Experimental results

composition	core-level binding energy (measured) [eV]
Sb2O3 (3d, for Sb)	539.2
Ga (2s, for Ga)	1302.6
SiO2 (2p, for Si)	103.2
MgF2 (1s, for F)	685.5
GaN (film, Ga-N component of deconvolved Ga peak, line not named, for Ga)	19.6
As2O3 (3d, for As)	46
CdS (P63mc, film, wurtzite, 3d3/2, for Cd)	412
KClO4 (2p3/2, for Cl)	208.7
La2O3 (1s, C 1s = 284.6 eV reference, for O)	528.8
CsCl (5p, relative to vacuum, charging corrected, for Cs)	15
Mg3Si2O5(OH)4 (serpentine, 1s, for O)	532.5
Ta (5p1/2, for Ta)	42.2
Cu2ZnSnS4 (2p1/2, for Cu)	952.3
TiO2 (film, Ti 2p3/2, component of native passive layer on Ti6Al4V film, for Ti)	458.4
Cu0.6Pd0.4 (3p, 1/2 and 3/2 unresolved, for Cu)	74.2
AlI3 (3d5/2, for I)	620.6
TiN (N 1s, C 1s = 284.6 eV, in TiN+BN heated at 1000 °C, for N)	397.7
K3AlF6 (2p, for Al)	75.6
Cd (3d5/2, for Cd)	405
ZnCO3 (R-3c, smithsonite, 1s, for O)	531.6
DyMn0.5Fe0.5O3 (Pnma, powder, orthorhombic perovskite, 2p3/2, C 1s at 284.6 eV, for Mn)	641.9
Ba (4d3/2, for Ba)	92.6
Tm2O3 (4p3/2, for Tm)	337
NbS1.6 (Nb 3d5/2, C 1s = 285 eV reference, for Nb)	203.9